formula, source, Debye temperature [K]
Nb0.6Ir0.4, lab-measured, 371